Measurements on GaAs (acceptor, optical ionization energy, for Co) yield a defect level above the valence band of 0.14 eV. By experiment, one obtains for Ge (for Cd) a defect level above the valence band of 0.06 eV.